Al2O3 (α, commercial fibre) was studied experimentally, and its density equals 3.9 g/cm³.
As measured, CdS (F-43m, sphalerite, 298 K) is found to have a density of 4.8 g/cm³.
C (P63/mmc, graphite, calculated from X-ray cell) was studied experimentally, and its density equals 2.3 g/cm³.
CaMgSi2O6 (diopside, relative density of natural mineral) was studied experimentally, and its density equals 3.3 g/cm³.
As measured, Pb3GeAl10O20 (C2/m, X-ray density) is found to have a density of 5.2 g/cm³.
As measured, In2TiO5 (Pnma) is found to have a density of 6.2 g/cm³.
As measured, Pu2O3 (P-3m1, La2O3 type) is found to have a density of 11 g/cm³.
Mg3(PO4)2(H2O)8 (C2/c, bobierrite, calculated from X-ray cell) was studied experimentally, and its density equals 2.1 g/cm³.
As measured, K2TiSi6O15 (davanite) is found to have a density of 2.8 g/cm³.
As measured, CsAl(SO4)2(H2O)12 (X-ray density, 298 K) is found to have a density of 2 g/cm³.
As measured, Zr (specific gravity, commercial purity) is found to have a density of 6.5 g/cm³.
As measured, Cd4GeSe6 (monoclinic, experimental density) is found to have a density of 5.6 g/cm³.
As measured, H3PO2 (292 K) is found to have a density of 1.5 g/cm³.
As measured, Al (commercially pure, relative density) is found to have a density of 2.7 g/cm³.
As measured, Be3P2 (Ia-3, bixbyite) is found to have a density of 2.3 g/cm³.
USi2 (α) was studied experimentally, and its density equals 9 g/cm³.